Experimental results

Fe5Ge3 (NiAs type, congruent) | measured | melting point 1170 °C
Al (99.996% purity) | measured | melting point 660 °C
FeAl2O4 (Fd-3m, spinel) | measured | melting point 1780 °C
NaAl(SO4)2(H2O)12 (Pa-3, approximate, fuses in its water of crystallization) | measured | melting point 63 °C
Al | measured | melting point 658.7 °C
Mg(NO3)2(H2O)6 | measured | melting point 90 °C
Ni3Sn (approximate, after solid-state transition near 980 C) | measured | melting point 1170 °C
BaBi8B2O16 | measured | melting point 725 °C
Re2O7 (orthorhombic) | measured | melting point 296 °C
MoO3 (orthorhombic MoO3 type) | measured | melting point 795 °C
Gd2B5 (monoclinic) | measured | melting point 2100 °C
Na2S3 | measured | melting point 228.8 °C
TeF6 (sublimes at 1 atm) | measured | melting point -37.8 °C
PbS (cubic) | measured | melting point 1114 °C
H2SO4(H2O)8 | measured | melting point -62 °C
SiSBr2 | measured | melting point 93 °C
B6H12 | measured | melting point -83 °C
Na2ZrO3 (incongruent, approximate) | measured | melting point 1500 °C
RbCl | measured | melting point 710 °C
Y2O3 (approximate value) | measured | melting point 2400 °C
Th(BH4)4 | measured | melting point 204 °C
Nd(NO3)3(H2O)6 | measured | melting point 70 °C
Nb3Al | measured | melting point 2060 °C
Sb (on melting, in graphite crucible) | measured | melting point 630.4 °C